Experimental results

composition	magnetic order (measured)
MnN (tetragonally distorted NaCl-type)	antiferromagnetic
NdMo6S8	antiferromagnetic
GdFeSi (P4/nmm, PbFCl type)	ferromagnetic
ErMn6Al6 (I4/mmm, ThMn12 type, rare-earth moments)	antiferromagnetic
Fe (Fm-3m, γ (fcc), γ-iron precipitates in copper)	antiferromagnetic
FeO(OH) (feroxyhyte (δ))	ferrimagnetic
Mn3O4 (spinel, Jahn-Teller distorted)	ferrimagnetic
PrCo2As2	ferrimagnetic
La0.5Ca0.5MnO3 (CE-type)	antiferromagnetic
CeRuSiH (polycrystal)	antiferromagnetic
HoMo6S8 (below 0.65 K, nonsuperconducting state)	ferromagnetic
K2FeO4 (K2SO4 type)	antiferromagnetic
TiBe1.84Cu0.16	ferromagnetic
LaMnO3 (below 35 kOe, possibly canted)	antiferromagnetic
ErAl3 (Pm-3m, β)	antiferromagnetic
FeRh (Pm-3m, B2, below 350 K; ferromagnetic from 350 to 670 K)	antiferromagnetic
UNTe	ferromagnetic
Fe2O3 (hematite (α))	antiferromagnetic
Co0.92Fe0.08	ferromagnetic
Nd2PdSi3	ferromagnetic
YBa2Cu3O6 (oxygen content approximately 6; Cu moments order)	antiferromagnetic
HoMnO3 (hexagonal, Mn3+ ordering below TN)	antiferromagnetic
Fe2O3 (hematite, weak net moment)	antiferromagnetic
Rb2CuF4	ferromagnetic
SrFeO2F (perovskite)	antiferromagnetic
Ce2PdGa12 (P4/nbm)	antiferromagnetic
Ga0.92Mn0.08As (film)	ferromagnetic
FeOCl (Pmmn)	antiferromagnetic
Fe0.03Pd0.97 (disordered fcc)	ferromagnetic
Tb2O2Se (P-3m1)	antiferromagnetic
UNiGa (zero field)	antiferromagnetic
UGa2 (P6/mmm, AlB2 type)	ferromagnetic